formula & method & standard entropy [J/(mol K)] \\
\hline
AlCl3 (298 K) & experiment & 110.1 \\
NaF (298 K) & experiment & 51.3 \\
BeO (298 K) & experiment & 13.77 \\
Sn (gray, 298 K) & experiment & 45 \\
Lu2O3 (cubic, 298 K) & experiment & 110 \\
CaBr2(H2O)6 & experiment & 410.03 \\
Al2O3 (alumina, 298 K) & experiment & 51.04 \\
Pb3(PO4)2 (298 K) & experiment & 353.1 \\
NH4HCO3 (298 K) & experiment & 118.41 \\
Na2CO3 (298.15 K) & experiment & 134.98 \\
KAl3(SO4)2(OH)6 (alunite, synthetic, almost stoichiometric, 298 K) & experiment & 328 \\
Th3P4 (298 K) & experiment & 221.8 \\
CaSiO3 (pseudowollastonite, 298 K) & experiment & 85.279 \\
KAlSi3O8 (adularia, 298 K) & experiment & 234.3 \\
Na2O (298 K) & experiment & 71.1 \\
NH4Cl (α, cubic, 298 K) & experiment & 95 \\